Values from experiment

In the laboratory, GaSb shows a microindentation hardness of 420 kgf/mm².
According to lab measurements, BaB6 (30 g load) has a microindentation hardness of 3000 kgf/mm².
According to lab measurements, Cr2B (50 g load) has a microindentation hardness of 1350 kgf/mm².
In the laboratory, ScB2 (P6/mmm, AlB2 type) shows a microindentation hardness of 1780 kgf/mm².
According to lab measurements, Mn (film, electrodeposited, 0.4% S in deposit) has a microindentation hardness of 1120 kgf/mm².
In the laboratory, AgGaTe2 (10 and 20 g loads) shows a microindentation hardness of 135 kgf/mm².
In the laboratory, CoSi (120 g load) shows a microindentation hardness of 1030 kgf/mm².
According to lab measurements, HfC (cubic (A1)) has a microindentation hardness of 2700 kgf/mm².
In the laboratory, FeSb2S4 (berthierite, natural mineral, mean value) shows a microindentation hardness of 171 kgf/mm².
According to lab measurements, Ni (film, electrodeposited from chloride bath at 60 C, direct current, 50 g load) has a microindentation hardness of 290 kgf/mm².
According to lab measurements, EuB6 (100 g load) has a microindentation hardness of 2660 kgf/mm².
According to lab measurements, TiN has a microindentation hardness of 2180 kgf/mm².
According to lab measurements, WC (load 50 g) has a microindentation hardness of 1720 kgf/mm².
In the laboratory, Mo2C (load 30 g) shows a microindentation hardness of 1500 kgf/mm².
According to lab measurements, ZnTe has a microindentation hardness of 90 kgf/mm².
According to lab measurements, TaN has a microindentation hardness of 1990 kgf/mm².
In the laboratory, CdIn2Se4 shows a microindentation hardness of 300 kgf/mm².
According to lab measurements, NbB (rhombic) has a microindentation hardness of 2200 kgf/mm².
According to lab measurements, HfN (cubic) has a microindentation hardness of 1640 kgf/mm².
According to lab measurements, Na(Li1.5Al1.5)Al6(Si6O18)(BO3)3(OH)4 (elbaite, pink natural crystal, 0.42 wt% iron oxides) has a microindentation hardness of 1180 kgf/mm².
In the laboratory, VSi2 (P6222, CrSi2 type, 100 g load) shows a microindentation hardness of 1090 kgf/mm².
According to lab measurements, ZrC (NaCl type) has a microindentation hardness of 2600 kgf/mm².
In the laboratory, Al2O3 (R-3c, α, corundum, synthetic, maximum over orientations) shows a microindentation hardness of 2250 kgf/mm².
According to lab measurements, Ru2Be17 has a microindentation hardness of 900 kgf/mm².